Laboratory data

## Cs2SO4 (orthorhombic)
Lab-measured results
unit cell: a = 6.264 Å, b = 10.95 Å, c = 8.242 Å

## Sr10(SiO4)3(SO4)3F2 (hexagonal)
Lab-measured results
unit cell: a = 9.796 Å, c = 7.343 Å

## SmBa2Cu3O7 (orthorhombic 123 structure, oxygen content 7-δ)
Lab-measured results
unit cell: b = 3.894 Å, c = 11.66 Å

## CuO (monoclinic)
Lab-measured results
unit cell: a = 4.68 Å, b = 3.42 Å, c = 5.13 Å

## ErAuPb (F-43m, powder, MgAgAs type)
Lab-measured results
unit cell: a = 6.694 Å

## BaAl12O19 (β-alumina)
Lab-measured results
unit cell: a = 5.551 Å, c = 22.67 Å

## FeSe2 (ferroselite)
Lab-measured results
unit cell: a = 4.801 Å, b = 5.776 Å, c = 3.585 Å

## RbFeF4 (TlAlF4-related, Pbma setting)
Lab-measured results
unit cell: a = 7.615 Å, b = 7.62 Å, c = 6.245 Å

## Li3Na3P6O18(H2O)12 (R-3c, hexagonal setting, Z = 6)
Lab-measured results
unit cell: a = 10.474 Å, c = 41.68 Å

## CrBr2 (monoclinic)
Lab-measured results
unit cell: a = 7.11 Å, b = 3.64 Å, c = 6.21 Å

## CdBi2S4 (monoclinic)
Lab-measured results
unit cell: a = 13.095 Å, b = 3.979 Å, c = 14.611 Å

## AsH3 (Fm-3m, cubic)
Lab-measured results
unit cell: a = 6.4 Å

## Ce0.9Gd0.09Y0.01O1.95 (Fm-3m, fluorite)
Lab-measured results
unit cell: a = 5.416 Å

## La0.5Ca0.5Mn0.8Cu0.2O3 (powder, orthorhombic perovskite, nominal composition, 298 K)
Lab-measured results
unit cell: a = 5.439 Å, b = 7.666 Å, c = 5.451 Å

## K3Co(NO2)6 (J2_1 or related cubic structure)
Lab-measured results
unit cell: a = 10.47 Å

## Al4B2O9 (monoclinic, boralsilite-related, monoclinic setting with unique axis c, gamma 90.9 deg; composition x approximately 2 in Al6-xBxO9)
Lab-measured results
unit cell: a = 15.05 Å, b = 14.81 Å, c = 5.54 Å

## AuSn (hP4)
Lab-measured results
unit cell: a = 4.32 Å

## Pr(Sr0.1Ca0.9)2Mn2O7 (orthorhombic bilayer manganite, Amam, 405 K)
Lab-measured results
unit cell: a = 5.41 Å, b = 5.462 Å, c = 19.277 Å

## Al6(AsO4)3(OH)9(H2O)13 (penberthycroftite, monoclinic, 100 K)
Lab-measured results
unit cell: a = 7.753 Å, b = 24.679 Å, c = 15.679 Å

## Bi2Sr2CaCu2O8 (Bi-2212, oxygen content O(8+x))
Lab-measured results
unit cell: a = 5.408 Å, b = 5.413 Å, c = 30.81 Å

## Rb2MnF4 (I4/mmm, K2NiF4 type, 300 K)
Lab-measured results
unit cell: c = 13.92 Å

## C12PtF6 (stage I graphite intercalation compound, c-axis repeat distance)
Lab-measured results
unit cell: c = 7.56 Å

## Cd(MnO4)2(H2O)6 (H4_11 type)
Lab-measured results
unit cell: a = 15.97 Å, c = 5.3 Å

## LiSc(BH4)4 (P-42c, powder, 298 K)
Lab-measured results
unit cell: a = 6.076 Å, c = 12.034 Å

## LiFe2F6 (P42/mnm, trirutile)
Lab-measured results
unit cell: c = 9.29 Å

## Ca2MnO3.85F0.15 (I4/mmm, K2NiF4 type)
Lab-measured results
unit cell: a = 3.694 Å, c = 12.03 Å

## Zr (Im-3m, β (bcc), phase stable above 862 °C)
Lab-measured results
unit cell: a = 3.61 Å

## Cs2PoI6 (cubic)
Lab-measured results
unit cell: a = 11.698 Å

## Rb1.67Mg0.67Al10.33O17 (β''-Al2O3)
Lab-measured results
unit cell: a = 5.613 Å

## Mo0.61C0.39 (η, hexagonal, nominal composition)
Lab-measured results
unit cell: a = 3.01 Å, c = 14.62 Å

## CeCl3(H2O)7 (triclinic reduced Niggli cell, Z=2, 298 K)
Lab-measured results
unit cell: a = 8.276 Å, b = 9.212 Å, c = 8.014 Å

## Ba3MnNb2O9 (ceramic, pseudocubic perovskite, 298 K)
Lab-measured results
unit cell: a = 4.113 Å